ZnSc₂S₄ possesses a band gap of about 2.1 eV.

ZnSb is a semiconductor. Its band gap is approximately 0.56 eV.